{"formula": "Mg3Fe4Si8O22F2 (at 589 nm, greatest principal value)", "source": "lab-measured", "refractive index": 1.645}
{"formula": "CdS (at 3000 nm)", "source": "lab-measured", "refractive index": 2.27}
{"formula": "SnO2 (P42/mnm, cassiterite, green light, artificial violet crystal, in the basal plane)", "source": "lab-measured", "refractive index": 2.0093}
{"formula": "CdS (at 10600 nm, hexagonal, in the basal plane)", "source": "lab-measured", "refractive index": 2.242}